Laboratory data

AgI (298 K) was studied experimentally, and its standard entropy equals 115.6 J/(mol K).
As measured, Ag2CrO4 (Pnma, orthorhombic, 298.15 K) is found to have a standard entropy of 217.6 J/(mol K).
BiI3 (R-3, trigonal, D0_5 type, 298.15 K) was studied experimentally, and its standard entropy equals 224.7 J/(mol K).
As measured, TaSi2 (298 K) is found to have a standard entropy of 75.3 J/(mol K).
As measured, Cu2Sb (298 K) is found to have a standard entropy of 126.4 J/(mol K).
AlN (P63mc, wurtzite, 298 K) was studied experimentally, and its standard entropy equals 20.1 J/(mol K).
As measured, CaF2 (298 K) is found to have a standard entropy of 68.5 J/(mol K).
As measured, GeO2 (β, trigonal) is found to have a standard entropy of 55 J/(mol K).
As measured, CoF2 (298 K) is found to have a standard entropy of 82.4 J/(mol K).
SnTe (cubic) was studied experimentally, and its standard entropy equals 103 J/(mol K).
As measured, PbCl2 (298 K) is found to have a standard entropy of 136.4 J/(mol K).
TiO2 (298 K) was studied experimentally, and its standard entropy equals 50.283 J/(mol K).